formula & method & density [g/cm³] \\
\hline
As2O5 (powder, described as amorphous powder) & experiment & 4.32 \\
KCl (sylvine) & experiment & 1.97 \\
Sb2O3 (valentinite, listed as specific gravity) & experiment & 5.67 \\
Na12Mg7(SO4)13(H2O)15 (loeweite) & experiment & 2.38 \\